Sn (cubic) by measurement -> density 5.8 g/cm³
Tc (hcp, 298 K) by measurement -> density 11 g/cm³
Ta (298 K) by measurement -> density 17 g/cm³
AcF3 by measurement -> density 7.9 g/cm³
MnSn(OH)6 (P42/n, tetrawickmanite, measured specific gravity) by measurement -> density 3.6 g/cm³
AlTlGeS4 (orthorhombic) by measurement -> density 4.2 g/cm³
Dy(IO3)3 (calculated X-ray density) by measurement -> density 5.9 g/cm³
Ni0.444Co0.245Fe0.311 (baked at 425 C; composition taken as weight percent) by measurement -> density 8.6 g/cm³
Co85P15 (amorphous, electrodeposited, 298 K) by measurement -> density 7.9 g/cm³
SrCdSnSe4 (orthorhombic, calculated from X-ray cell) by measurement -> density 5.2 g/cm³
AlAs by measurement -> density 3.7 g/cm³
TiO2 (I41/amd, powder, anatase, typical pigment grade) by measurement -> density 3.8 g/cm³
Al2O3 (sapphire, synthetic) by measurement -> density 4 g/cm³
Rb2MnF4 (I4/mmm, K2NiF4 type, 293 K) by measurement -> density 4 g/cm³
Ni (220 K) by measurement -> density 8.9 g/cm³
Sn (film, evaporated layer 0.5-1.1 um thick) by measurement -> density 7.2 g/cm³
CaSO4(H2O)2 (C2/c, gypsum, calculated from X-ray cell) by measurement -> density 2.3 g/cm³
CuSm3SiS7 (hexagonal, calculated from X-ray cell) by measurement -> density 5.1 g/cm³
TaC (directly measured density) by measurement -> density 14 g/cm³
K2Hg3Ge2Se8 (orthorhombic, calculated from X-ray cell) by measurement -> density 5.7 g/cm³
Cu2SnTe3 (cubic, X-ray density) by measurement -> density 6.3 g/cm³
Mn3Al2(SiO4)3 (spessartine) by measurement -> density 4.2 g/cm³
Mg3Al2(SiO4)3 (pyrope, mineral, from specific gravity) by measurement -> density 3.5 g/cm³
Cu3Se2 (umangite) by measurement -> density 6.6 g/cm³
Zn(ClO4)2(H2O)6 (298 K) by measurement -> density 2.2 g/cm³
AgCuS (stromeyerite) by measurement -> density 6.2 g/cm³
MgBO2(OH) (szaibelyite) by measurement -> density 2.6 g/cm³
Be (wire, 298 K) by measurement -> density 1.8 g/cm³
PbS (galena, given as specific gravity) by measurement -> density 7.6 g/cm³
NiIn2S3.5Se0.5 (Fd-3m, spinel, 298 K) by measurement -> density 4.9 g/cm³
La0.8Ca0.2Cr0.87Co0.1Fe0.03O3 (powder, orthorhombic perovskite, X-ray density) by measurement -> density 6.2 g/cm³
WB (β, orthorhombic) by measurement -> density 16 g/cm³